Laboratory data

- Nd2(SO4)3(H2O)8 (for Nd, 298 K): effective paramagnetic moment (experimental) 3.5 μB
- KCr(SO4)2(H2O)12 (for Cr, 300 K): effective paramagnetic moment (experimental) 3.8 μB
- MoO2Cl (approximate, temperature-independent moment, for Mo): effective paramagnetic moment (experimental) 0.8 μB
- TbH3 (for Tb): effective paramagnetic moment (experimental) 9.7 μB